Measured properties

As measured, CsCl (α, 298.15 K) is found to have a standard entropy of 101.18 J/(mol K).
As measured, Mg3N2 (298 K) is found to have a standard entropy of 89 J/(mol K).
PbCO3 (orthorhombic, 298 K) was studied experimentally, and its standard entropy equals 130.96 J/(mol K).
As measured, YI3 (298 K) is found to have a standard entropy of 207.1 J/(mol K).
Na2S (298 K) was studied experimentally, and its standard entropy equals 98 J/(mol K).
HgCl2 (298 K) was studied experimentally, and its standard entropy equals 144.49 J/(mol K).
As measured, FeCO3 (298 K) is found to have a standard entropy of 95.88 J/(mol K).
As measured, Mg3N2 is found to have a standard entropy of 91.6 J/(mol K).
As measured, GaI3 (298 K) is found to have a standard entropy of 203.9 J/(mol K).
Mo (Im-3m, bcc, 298 K) was studied experimentally, and its standard entropy equals 28.59 J/(mol K).
As measured, TlBrO3 (298 K) is found to have a standard entropy of 168.6 J/(mol K).
As measured, ZnS (wurtzite, 298.15 K) is found to have a standard entropy of 58.84 J/(mol K).
Eu (Im-3m, bcc, 298 K) was studied experimentally, and its standard entropy equals 77.8 J/(mol K).
As measured, PbO (red, 298 K) is found to have a standard entropy of 66.15 J/(mol K).
As measured, Ba (298 K) is found to have a standard entropy of 62.3 J/(mol K).
As measured, W (Im-3m, bcc, 298 K) is found to have a standard entropy of 33 J/(mol K).
As measured, Sm2O3 (298 K) is found to have a standard entropy of 151.1 J/(mol K).
ThRh (orthorhombic, 298 K) was studied experimentally, and its standard entropy equals 64.9 J/(mol K).
As measured, FeTiO3 (R-3, ilmenite, 298.15 K) is found to have a standard entropy of 108.9 J/(mol K).
TaCl5 (298 K) was studied experimentally, and its standard entropy equals 221.8 J/(mol K).
Zn3N2 (298 K) was studied experimentally, and its standard entropy equals 140.2 J/(mol K).
As measured, FeS2 (pyrite, 298 K) is found to have a standard entropy of 53.1 J/(mol K).
As measured, BaCl2 (orthorhombic) is found to have a standard entropy of 124 J/(mol K).
As measured, MnO (298 K) is found to have a standard entropy of 60 J/(mol K).
Fe3Al2Si3O12 (almandine, 298 K) was studied experimentally, and its standard entropy equals 339.9 J/(mol K).
UO2 (Fm-3m, CaF2 type, 298 K) was studied experimentally, and its standard entropy equals 77.8 J/(mol K).
As measured, CuSO4 (Pnma, orthorhombic, 298 K) is found to have a standard entropy of 113.3 J/(mol K).
As measured, Sn (β, white, 298 K) is found to have a standard entropy of 51.18 J/(mol K).
Au2P3 (298 K) was studied experimentally, and its standard entropy equals 157 J/(mol K).
Fe3O4 (Fd-3m, magnetite, 298.15 K) was studied experimentally, and its standard entropy equals 146.14 J/(mol K).
NiS (rhombohedral, 298 K) was studied experimentally, and its standard entropy equals 53 J/(mol K).
As measured, Tl5Se2Br (298 K) is found to have a standard entropy of 447.6 J/(mol K).